Laboratory data

[experimental] KAlSi2O6 (at 589 nm, low leucite, tetragonal, least principal value): refractive index = 1.508
[experimental] Sb (film, at 1000 nm, evaporated): refractive index = 3.4